Values from experiment

[measured] BaBr2(H2O): unit cell = a = 4.59 Å, b = 9.41 Å, c = 11.59 Å